CuCl (at 600 nm, 298 K) by measurement -> refractive index 2
ZnS (P63mc, at 1400 nm, wurtzite, in the basal plane) by measurement -> refractive index 2.3
CuCl (cubic) by measurement -> refractive index 1.9
SiO2 (amorphous, at 578 nm, vitreous silica, type III silica, 744 K) by measurement -> refractive index 1.5
KH2AsO4 (at 546 nm, tetragonal, in the basal plane, 298 K) by measurement -> refractive index 1.6
ZnO (film, at 580 nm) by measurement -> refractive index 2.1
GaAs (at 10000 nm) by measurement -> refractive index 3.3
Y4(SiO4)3 (at 589 nm, least principal value) by measurement -> refractive index 1.8
AlSb (F-43m, sphalerite) by measurement -> refractive index 3
Cu3(IO3)6(H2O)2 (at 589 nm, bellingerite, least principal value) by measurement -> refractive index 1.9
LiF (at 750 nm) by measurement -> refractive index 1.4
TiO2 (I41/amd, at 589 nm, anatase, least principal value) by measurement -> refractive index 2.5
Zn3(PO4)2(H2O)4 (at 589 nm, α-hopeite, middle principal value) by measurement -> refractive index 1.6
Er2Ge2O7 (at 589 nm, β, greatest principal value) by measurement -> refractive index 1.9
SrF2 (at 5000 nm) by measurement -> refractive index 1.4
(NH4)3RhCl6(H2O) (at 589 nm, orthorhombic, middle principal value) by measurement -> refractive index 1.8